Values from experiment

- Fe3O4 (magnetite): Curie temperature (lab-measured) 848 K
- La0.8K0.1Ag0.1MnO3: Curie temperature (lab-measured) 310 K